Values from experiment

When Fe (bcc, 298 K) is measured, the heat capacity is 25.1 J/(mol K).
Researchers measured Fe (mean over range, 273 to 373 K) and found that its heat capacity is 25.1 J/(mol K).
When Ti (labelled c_v in source, 293 K) is measured, the heat capacity is 25 J/(mol K).
When B (amorphous, 298 K) is measured, the heat capacity is 11.958 J/(mol K).
When C (Fd-3m, diamond, 283.9 K) is measured, the heat capacity is 5.669 J/(mol K).
When K2SO4 (298.15 K) is measured, the heat capacity is 131.19 J/(mol K).
When Tl is measured, the heat capacity is 27.9 J/(mol K).
When Sn (white tin, 298 K) is measured, the heat capacity is 26.36 J/(mol K).